SiO2 (α-quartz, cultured quartz, constant electric field, 296 K) | experimental | elastic constant C14 -18.061 GPa